Experimental results

| formula | saturation moment per atom [μB], measured |
|---|---|
| CoFe2O4 | 0.543 |
| PtMnSn (F-43m, C1b) | 1.14 |
| CuCr2Se3.2Br0.8 (at 10 kOe, 4 K) | 0.739 |
| YCo5 (amorphous, film, 4.2 K) | 1.25 |
| Fe2O3 (maghemite (gamma)) | 0.478 |
| PbFe12O19 (P63/mmc, M-type hexagonal ferrite (magnetoplumbite), 0 K) | 0.581 |
| MnP (saturation extrapolated to MnP composition, at 0 K) | 0.6 |
| Gd0.5Y0.5Co3NiB | 0.215 |
| Dy3Fe27.9V1.1H3.9 (C2/m, powder, 4.2 K) | 0.73 |
| Ba2Mg2Fe12O22 (R-3m, Y-type hexaferrite, 0 K) | 0.182 |
| YCo12B6 (R-3m, SrNi12B6 type, 4.2 K) | 0.342 |
| GdCo0.15Al1.85 (Fd-3m, C15) | 2.51 |